According to lab measurements, LaB6 has a thermal conductivity of 47 W/(m K).
In the laboratory, GaAs (1e+18 carriers per cm³, p-type, 300 K) shows a thermal conductivity of 33 W/(m K).
In the laboratory, Sr3AlSb3 (Cmce, lattice part, 1000 K) shows a thermal conductivity of 0.5 W/(m K).
In the laboratory, Nb4AlC3 (lattice part, Wiedemann-Franz electronic part subtracted, 298 K) shows a thermal conductivity of 3.9 W/(m K).
According to lab measurements, Al0.5Ga0.5As (alloy) has a thermal conductivity of 11 W/(m K).
According to lab measurements, C (diamond, 194 K) has a thermal conductivity of 3600 W/(m K).
In the laboratory, C (Fd-3m, polycrystal, diamond, 0.4 mm thick translucent wafer) shows a thermal conductivity of 1400 W/(m K).
According to lab measurements, Pt (573 K) has a thermal conductivity of 73 W/(m K).
According to lab measurements, Ag has a thermal conductivity of 419.7 W/(m K).
According to lab measurements, Pt (100 K) has a thermal conductivity of 85 W/(m K).
According to lab measurements, CeS (293 K) has a thermal conductivity of 39.2 W/(m K).
In the laboratory, Tb (along c, 150 K) shows a thermal conductivity of 15 W/(m K).
In the laboratory, PbSe (2.7e+19 carriers per cm³, total, p-type, Na and Cl doped, grown with 3 NaCl per PbSe, 298 K) shows a thermal conductivity of 2.54 W/(m K).
In the laboratory, Cu (highest-purity specimen, 100 K) shows a thermal conductivity of 483 W/(m K).
According to lab measurements, Ni (473 K) has a thermal conductivity of 72.7 W/(m K).
In the laboratory, Ca (800 K) shows a thermal conductivity of 160.55 W/(m K).
According to lab measurements, U (Cmcm, alpha, approximate average over directions, 298 K) has a thermal conductivity of 25.1 W/(m K).
According to lab measurements, Bi0.5Sb1.5Te3 (film, p-type thin film) has a thermal conductivity of 1.05 W/(m K).
According to lab measurements, U has a thermal conductivity of 25.9 W/(m K).
In the laboratory, SiO2 (amorphous, film, plasma-enhanced CVD, density 2190 kg/m3, 298 K) shows a thermal conductivity of 1.04 W/(m K).
According to lab measurements, Ni (high purity, <0.1% impurities, 294 K) has a thermal conductivity of 94.3 W/(m K).
In the laboratory, Al (99.99% pure, 100 K) shows a thermal conductivity of 295 W/(m K).
According to lab measurements, La (298 K) has a thermal conductivity of 14.6 W/(m K).
According to lab measurements, Cr3C2 has a thermal conductivity of 18.83 W/(m K).